Values from experiment

Task: give the experimental result for InAs (neither constant stress nor constant strain).
Answer: static permittivity 15.5

Q: What static permittivity has been measured for PbTiO3 (tetragonal perovskite, single-domain, constant stress, along c, 298 K)?
A: 115.

Task: give the experimental result for Zn2SiO4 (ceramic, microwave frequency).
Answer: static permittivity 6.6

Q: What static permittivity has been measured for Pb0.45Ca0.55(Fe0.5Nb0.5)0.9Zr0.1O3 (ceramic, microwave frequency)?
A: 85.